Values from experiment

formula, source, refractive index
Hg0.805Cd0.195Te (77 K), measured, 3.75
NaCl (visible light), measured, 1.53
"C (Fd-3m, at 656.3 nm, diamond, natural type IIa)", measured, 2.4099
"(CaO)4(Al2O3)(H2O)7 (at 589 nm, in the basal plane)", measured, 1.555
"TiO2 (I41/amd, film, anatase, cathodic arc deposited, 298 K)", measured, 2.62
"NaCl (at 589 nm, 293 K)", measured, 1.54
"GaP (at photon energy near the band gap, 300 K)", measured, 3.452
"Nb0.67Ti0.33 (at 5000 nm, not annealed)", measured, 10.8
"Si (film, transparent from 1.2 um)", measured, 3.6
"TiO2 (P42/mnm, at 587.56 nm, rutile, in the basal plane)", measured, 2.6142
GaP (at 375 nm), measured, 4.252
"Mg0.13Fe0.87SiO3 (at 589 nm, clinoenstatite-clinoferrosilite clinopyroxene, synthetic, least principal value)", measured, 1.743
"CuAl6(PO4)4(OH)8(H2O)4 (at 589 nm, turquoise, single tabulated index)", measured, 1.62
"Y3Al5O12 (at 589 nm, garnet)", measured, 1.832
CsF (at 589 nm), measured, 1.481
"Fe3(PO4)2(H2O)8 (at 589 nm, vivianite, greatest principal value)", measured, 1.63